Laboratory data

Experiment gives CsCoF3 (R-3m) a Néel temperature of 8 K.
Experiments find that FeSn2 (tetragonal) has a Néel temperature of 384 K.
Experiment gives NaCa2Mn2V3O12 (Ia-3d, garnet) a Néel temperature of 24.5 K.
Experiments find that Nd (hexagonal) has a Néel temperature of 19 K.
Experiment gives Mn0.227Pd0.773 a Néel temperature of 205 K.
Experiments find that U0.8Th0.2O2 (approximate) has a Néel temperature of 16 K.
Experiments find that U(Pt0.95Pd0.05)3 (large-moment antiferromagnetic phase, annealed) has a Néel temperature of 5.8 K.
Experiment gives FeF2 (P42/mnm, rutile) a Néel temperature of 78.2 K.
Experiment gives LaCuO2.5 a Néel temperature of 125 K.
Experiments find that CsCoCl3(H2O)2 has a Néel temperature of 3.38 K.
Experiments find that PrBa2Cu2.92Ga0.08O7 (powder, Pr sublattice ordering) has a Néel temperature of 10 K.
Experiment gives CeRu2SiGe a Néel temperature of 9.2 K.
Experiment gives CoCl2(H2O)2 a Néel temperature of 18 K.
Experiment gives MnS (β (hexagonal)) a Néel temperature of 110 K.
Experiment gives Rb2MnF4 (same for both interlayer stacking orders) a Néel temperature of 38.3 K.
Experiment gives Tb (P63/mmc, α, hcp, helical antiferromagnet to paramagnet) a Néel temperature of 229 K.
Experiment gives (Cu0.95Ni0.05)3Mo2O9 (5.0% Ni substituted for Cu) a Néel temperature of 8.8 K.
Experiments find that PuC (approximate, from resistivity anomaly) has a Néel temperature of 100 K.
Experiments find that GdMo6Se8 (Chevrel phase) has a Néel temperature of 0.75 K.
Experiments find that ErMn6Sn6 has a Néel temperature of 352 K.
Experiment gives La2CoO4 (K2NiF4 type) a Néel temperature of 275 K.
Experiment gives PbNb0.5Fe0.5O3 (ceramic, approximate) a Néel temperature of 160 K.
Experiment gives Lu0.5Sc0.5FeO3 (hexagonal, approximate; onset of net moment from canted antiferromagnetism, 2000 Oe) a Néel temperature of 168 K.
Experiments find that NdMnO3 (Pnma, polycrystal, orthorhombic perovskite) has a Néel temperature of 88 K.
Experiment gives FeSn (hexagonal) a Néel temperature of 373 K.
Experiment gives Sm (lower transition, cubic sites order) a Néel temperature of 13.8 K.
Experiments find that Mn0.253Pd0.747 (long-period antiphase-domain superstructure) has a Néel temperature of 220 K.
Experiments find that HoNi2B2C (I4/mmm, LuNi2B2C type) has a Néel temperature of 6.5 K.
Experiment gives NaFeAs (spin-density-wave type magnetic transition) a Néel temperature of 41 K.
Experiments find that TbMnO3 (orthorhombic perovskite) has a Néel temperature of 40 K.
Experiment gives Lu2Fe17 (P63/mmc, Th2Ni17 type) a Néel temperature of 270 K.
Experiments find that MnPd has a Néel temperature of 825 K.